Reported measurements

Pt2Y by measurement -> superconducting temperature 1.57 K
Nb0.3Ti0.7 (bcc) by measurement -> superconducting temperature 7.2 K
HgBa2Ca2Cu3O8 (oxygen excess, O8+delta) by measurement -> superconducting temperature 133 K
La1.84Ba0.16CuO4 (approximate composition) by measurement -> superconducting temperature 30 K
YBa2Cu3O7 (film, 4.1 um PLD film, SrTiO3 buffer grown at 820 C) by measurement -> superconducting temperature 92 K
YBa2Cu3O6.95 (orthorhombic 123, approximate, value for the 123 family) by measurement -> superconducting temperature 90 K
HgBa2CaCu2O6 (film, approximate, highest for sputtered film after oxygenation anneal, oxygen excess (6+delta)) by measurement -> superconducting temperature 120 K
C4RbHg (stage 1 graphite intercalation compound) by measurement -> superconducting temperature 0.99 K
Nb3Ga (arc-melted) by measurement -> superconducting temperature 15.6 K
SmBa2Cu3O7 by measurement -> superconducting temperature 93.5 K
YBa2Cu3O6.47 by measurement -> superconducting temperature 47 K
YBa2Cu3O7 (polycrystal, transition midpoint, fine-grained, exact oxygen content unknown) by measurement -> superconducting temperature 90 K